By experiment, one obtains for Cu a melting point of 1081 °C.
Measurements on Cu2S yield a melting point of 1129 °C.